According to lab measurements, MnV2O6 (powder, from the elements, 298.15 K) has a formation enthalpy of -477.9 kcal/mol.

According to lab measurements, CuMoO4 (298 K) has a formation enthalpy of -225 kcal/mol.